Reported measurements

- Al2Si2O5(OH)4 (powder, kaolinite, 2p, referenced to adventitious C 1s 284.8 eV, for Al): core-level binding energy (lab-measured) 74.4 eV